Reported measurements

compound, source, work function [eV]
"Mo (polycrystal, effective mean value from Li and I surface ionization at high temperature)", experimental, 4.28
"C (monolayer, graphene, quasi-free-standing monolayer on SiC, hydrogen-intercalated)", experimental, 4.79
"LaB6 ((321) face, effective work function, bulk B/La = 5.74, 1600 K)", experimental, 2.8
C (flagged as not well substantiated), experimental, 5
"Ta (Im-3m, (110) face, bcc)", experimental, 4.95
Zn (relatively uncertain value), experimental, 4.33
C (graphite), experimental, 4.6
"Rb (Im-3m, polycrystal, bcc, single experimental value)", experimental, 2.15
"RuO2 (approximate, electrode)", experimental, 5
Lu, experimental, 3.15
"Sc (polycrystal, preferred literature value)", experimental, 3.5
"Sr (photoelectric, photocathode table)", experimental, 2.7
W ((111) face), experimental, 4.36
Mo, experimental, 4.234
Pt (mean of literature values), experimental, 5.29
"Pt (Richardson constant phi_0, extrapolated to 0 K)", experimental, 5.32
Pd (given as chemical potential of solid metal), experimental, 5.12
"Cs (Im-3m, A2 (bcc))", experimental, 1.87
"Pt (film, approximate)", experimental, 5.6
Hf, experimental, 4
Fe, experimental, 4.33
Ni (fcc), experimental, 5
In2O3 (Sn-doped (ITO)), experimental, 4.5
Cd (298 K), experimental, 4.099
"Be (film, polycrystalline, UHV-deposited)", experimental, 4.98
CrSi (298 K), experimental, 3.47
Ga, experimental, 4.12
ZrC, experimental, 3.94
"Ir (polycrystal, not well substantiated)", experimental, 5.27
"W (polycrystal, 2073 K)", experimental, 4.7
"Ag (polycrystal, preferred literature value)", experimental, 4.3
"Pt (approximate, surface state affects value)", experimental, 5.36